Laboratory data

Experiment gives K an elastic constant C12 of 3.41 GPa. Experiments find that Ag0.9267Mg0.0733 (298 K) has an elastic constant C12 of 86.6 GPa. Experiments find that Li (adiabatic, 300 K) has an elastic constant C12 of 11 GPa. Experiment gives Ca(OH)2 (P-3m1, portlandite) an elastic constant C12 of 36.18 GPa.